Experimental results

formula, source, superconducting temperature [K]
"FeSe (P4/nmm, tetragonal β, α-PbO type, ambient pressure)", lab-measured, 8.5
Ir4Lu5Si10 (Sc5Co4Si10 type), lab-measured, 3.9